Values from experiment

- GaAs (F-43m, zincblende, density-of-states, recommended value, heavy holes, 300 K): hole mass (experimental) 0.5 m_e
- CdSe (P63mc, wurtzite, lower Γ7 valence band, not the topmost, along c): hole mass (experimental) 0.37 m_e